Laboratory data

When Na2Ge4O9 (P63/m, along c) is measured, the refractive index is 1.773.
Researchers measured Cu3(CO3)2(OH)2 (at 589 nm, azurite, biaxial crystal) and found that its refractive index is 1.758.
When AlN (film, at 300 nm, PCVD film) is measured, the refractive index is 2.3.
Researchers measured Ca4Al2O7(H2O)12 (at 589 nm, along c) and found that its refractive index is 1.53.
When CaF2 (Fm-3m, at 199 nm, fluorite, relative to air, 288 K) is measured, the refractive index is 1.4961.
Researchers measured Na0.23Ca0.77Al1.77Si2.23O8 (at 589 nm, bytownite (plagioclase), natural mineral, minor K and Fe, middle principal value) and found that its refractive index is 1.5701.
When BeAl2O4 (at 589 nm, chrysoberyl, natural mineral, indices variable, middle principal value) is measured, the refractive index is 1.748.
Researchers measured S (at 589 nm, sulfur (mineral), greatest principal value) and found that its refractive index is 2.2452.
Researchers measured GaSb (at 354.2 nm, 300 K) and found that its refractive index is 3.785.
When BaCO3 (at 589 nm, witherite, greatest principal value) is measured, the refractive index is 1.677.
Researchers measured PbO2 (at 589 nm, plattnerite, along c) and found that its refractive index is 2.25.
When MgF2 (film, visible, wavelength not stated exactly) is measured, the refractive index is 1.38.
Researchers measured Na5P3O10 (at 589 nm, greatest principal value) and found that its refractive index is 1.504.
When C (at 500 nm, diamond) is measured, the refractive index is 2.432.
When Ca3Cr2Si3O12 (Ia-3d, at 589 nm, uvarovite garnet) is measured, the refractive index is 1.87.
Researchers measured CaFeSi2O6 (C2/c, at 589 nm, hedenbergite, least principal value) and found that its refractive index is 1.721.